Reported measurements

Zr70Ni10Pt20 (icosahedral quasicrystal, for Zr-Pt) | measured | bond length 2.87 Å
W (bcc, for W-W) | measured | bond length 2.73 Å
Se (α-monoclinic, for Se-Se) | measured | bond length 2.32 Å
NbBO4 (I41/amd, zircon type, for B-O) | measured | bond length 1.469 Å
SrFe2As2 (I4/mmm, ThCr2Si2 type, for Fe-Fe, 250 K) | measured | bond length 2.7782 Å
Co(NH3)6Co(CN)6 (mean metal-ammonia distance, for Co-N) | measured | bond length 1.972 Å
YAlGe (Cmcm, for Al-Al) | measured | bond length 2.8823 Å
Ne (solid, for Ne-Ne) | measured | bond length 3.156 Å
SbCl5(SeOCl2) (one of two inequivalent molecules, for Se-O) | measured | bond length 1.66 Å
Rh(NH3)5Cl3 (Cl bonded to Rh, for Rh-Cl) | measured | bond length 2.4 Å
Bi2O3 (average bond length, for Bi-O) | measured | bond length 2.196 Å
Au3LiNa2 (P63/mmc, ordered MgZn2 type, for Au-Na) | measured | bond length 3.18 Å